Values from experiment

When Ba2SrNpO6 (perovskite) is measured, the unit cell is a = 8.799 Å. When Ce (Fm-3m, α) is measured, the unit cell is a = 4.85 Å. Researchers measured VSb (P63/mmc, NiAs type, 298 K) and found that its unit cell is a = 4.27 Å, c = 5.447 Å. When KFe1.5Mg1.5AlSi3O10(OH)2 (powder, biotite) is measured, the unit cell is a = 5.361 Å, b = 9.288 Å, c = 10.33 Å. Researchers measured Ca3Li0.5Nb2Ga2.5O12 (Ia-3d, garnet, fiber crystal, melt composition) and found that its unit cell is a = 12.542 Å. Researchers measured ZnO (P63mc, wurtzite) and found that its unit cell is a = 3.22 Å, c = 5.16 Å. When K0.5Na0.5Ta0.05Nb0.95O3 (ceramic, perovskite, doped with 0.2 mol% Fe) is measured, the unit cell is a = 3.994 Å, b = 3.957 Å, c = 4.014 Å. Researchers measured YCo2 (Fd-3m, MgCu2 type (C15)) and found that its unit cell is a = 7.21 Å. Researchers measured NaBF4 (orthorhombic) and found that its unit cell is a = 6.25 Å, b = 6.77 Å, c = 6.82 Å. When NbO is measured, the unit cell is a = 4.21 Å. Researchers measured Sr10(PO4)6O0.9(OH)0.2 (P63/m, apatite) and found that its unit cell is a = 9.71 Å, c = 7.279 Å. When Tl2Ba2Ca2Cu3O10 (Tl-2223) is measured, the unit cell is c = 35.67 Å. Researchers measured NaAl3Si3O10(OH)2 (paragonite) and found that its unit cell is a = 5.13 Å, b = 8.89 Å, c = 19.32 Å. When KVO3 (NH4VO3 type) is measured, the unit cell is a = 5.22 Å, b = 10.82 Å, c = 5.7 Å. Researchers measured Hg4GeS6 (low-temperature, monoclinic) and found that its unit cell is b = 7.127 Å. When CaTi0.87Al0.09Fe0.02SiO5 (titanite, natural, undamaged, 298 K) is measured, the unit cell is a = 7.068 Å, b = 8.694 Å, c = 6.554 Å. When Cu2GeSe3 (tetragonal, 303 K) is measured, the unit cell is a = 5.591 Å, c = 10.977 Å. Researchers measured Ca2Mg0.6Al0.8Si1.6O7 (P-421m, powder, melilite) and found that its unit cell is a = 7.764 Å, c = 5.035 Å. Researchers measured ZnTm2S4 (olivine type, along a) and found that its unit cell is a = 13.308 Å. When Mo0.98Mn0.02C (Fm-3m, fcc (B1), metastable, rapidly quenched) is measured, the unit cell is a = 4.275 Å. When Fe20Gd3C (tetragonal) is measured, the unit cell is a = 8.76 Å, c = 11.81 Å. When ZrGe2 is measured, the unit cell is a = 3.789 Å, b = 14.975 Å, c = 3.761 Å. When Cu5Cd8 (γ, cI52) is measured, the unit cell is a = 9.62 Å. Researchers measured Mg2SnO4 (Fd-3m, spinel, slowly cooled) and found that its unit cell is a = 8.638 Å.